Laboratory data

- NiSb (P63/mmc, at 400 nm, breithauptite, R1 of anisotropic section): reflectance (lab-measured) 48 %
- Cu (film, at 2000 nm, normal incidence, mirror coating): reflectance (lab-measured) 99 %
- NiAs2 (at 370 nm, pararammelsbergite, mean of measurements, unpolarised light, polished ore section): reflectance (lab-measured) 57 %
- Cu2SnS3 (at 440 nm, mohite): reflectance (lab-measured) 25 %